Experimental results

## PbSe (1e+18 carriers per cm³, for Gd)
Measured results
diffusion prefactor D0: 7.4e-06 cm²/s

## SnO2 (film, chemical (ambipolar) diffusion, above 700 K, includes defect formation, for O)
Measured results
diffusion prefactor D0: 2.3e-07 cm²/s

## Fe (Im-3m, α (bcc), for Ni, 973 to 1173 K)
Measured results
diffusion prefactor D0: 9.7 cm²/s

## KAl11O17 (β-Al2O3, for K, in the basal plane, 473 to 673 K)
Measured results
diffusion prefactor D0: 7.8e-05 cm²/s

## U (gamma, for Ni, 1059 to 1312 K)
Measured results
diffusion prefactor D0: 0.00054 cm²/s

## Ni (for Ni, 1223 to 1293 K)
Measured results
diffusion prefactor D0: 1.9 cm²/s

## Pb (fcc, for Pb)
Measured results
diffusion prefactor D0: 1.27 cm²/s

## Si (negative-vacancy component, scales with n/ni, for Sb)
Measured results
diffusion prefactor D0: 15 cm²/s

## Cu (at 4% Al, for Al)
Measured results
diffusion prefactor D0: 0.0455 cm²/s

## KBr (for Tl, 793 to 973 K)
Measured results
diffusion prefactor D0: 4.1e-05 cm²/s

## TiO2 (in air, for Ti, along c)
Measured results
diffusion prefactor D0: 0.046 cm²/s

## Cu0.9117Al0.0883 (polycrystal, for Cu, 1073 to 1313 K)
Measured results
diffusion prefactor D0: 0.46 cm²/s

## Hf (α, for C, 1373 to 2013 K)
Measured results
diffusion prefactor D0: 74 cm²/s

## Xe (solid, from 130 K to triple point, for Xe)
Measured results
diffusion prefactor D0: 9.7 cm²/s

## Si (interstitial oxygen, best fit to data, for O)
Measured results
diffusion prefactor D0: 0.13 cm²/s

## Mo0.657W0.343 (chemical interdiffusion, composition converted from wt%, for W, 2273 to 2773 K)
Measured results
diffusion prefactor D0: 0.3 cm²/s